As measured, CdSO4(H2O)2.67 (298 K) is found to have a standard entropy of 242 J/(mol K). As measured, NiAl (cubic, 298 K) is found to have a standard entropy of 54 J/(mol K).